Laboratory data

## TiO2 (bulk material, polymorph uncertain)
Measured results
thermal conductivity: 8.4 W/(m K)